Laboratory data

Researchers measured CaSO4 (Cmcm, at 589 nm, anhydrite, natural mineral, least principal value) and found that its refractive index is 1.57. When KI (at 10020 nm, cubic) is measured, the refractive index is 1.6201. When Ba3NaSi2B6O13(OH)7 (at 589 nm, garrelsite, middle principal value) is measured, the refractive index is 1.633. When Na3AlF6 (at 589 nm, cryolite, monoclinic, least principal value) is measured, the refractive index is 1.338. Researchers measured SnO2 (film, at 3000 nm) and found that its refractive index is 1.9. Researchers measured MnSeO3(H2O)2 (P21/c, at 589 nm, monoclinic, middle principal value) and found that its refractive index is 1.674. Researchers measured KClO3 (P21/m, at 589 nm, monoclinic, least principal value) and found that its refractive index is 1.4084. Researchers measured BeO (at 589 nm, hexagonal, in the basal plane, 298 K) and found that its refractive index is 1.7184.